Laboratory data

When FeS2 (Pa-3, at 470 nm, pyrite) is measured, the reflectance is 45.6 %. When Cd (at 1000 nm, polished, near-normal incidence) is measured, the reflectance is 71 %.